Laboratory data

By experiment, one obtains for AgCl (for Ca, 533 to 713 K) a diffusion prefactor D0 of 0.27 cm²/s. Measurements on Fe2Ti (polycrystal, for Fe, 1123 to 1373 K) yield a diffusion prefactor D0 of 11.7 cm²/s. Measurements on HgTe (slow component, for Sn, 473 to 573 K) yield a diffusion prefactor D0 of 1.72e-06 cm²/s. By experiment, one obtains for Fe (bcc, interstitial solute, for C) a diffusion prefactor D0 of 0.02 cm²/s. Measurements on Zr (dilute, for U, 1188 to 1473 K) yield a diffusion prefactor D0 of 7.8e-05 cm²/s. Measurements on Si (approximate, neglects concentration effects, for B) yield a diffusion prefactor D0 of 2.62 cm²/s. Measurements on KAlSi3O8 (adularia, Or98 composition, for O, 623 to 973 K) yield a diffusion prefactor D0 of 4.5e-08 cm²/s. By experiment, one obtains for Li2SO4 (face-centred cubic, for Tl, 863 to 1093 K) a diffusion prefactor D0 of 0.00016 cm²/s. Measurements on NaF (for K, 853 to 1003 K) yield a diffusion prefactor D0 of 0.8 cm²/s. Measurements on Ti (alpha, for H, 293 to 353 K) yield a diffusion prefactor D0 of 0.058 cm²/s. Measurements on Nb (Im-3m, bcc, for Nb, 1354 to 2690 K) yield a diffusion prefactor D0 of 0.524 cm²/s. Measurements on Si (for Ge, 1153 to 1543 K) yield a diffusion prefactor D0 of 923 cm²/s.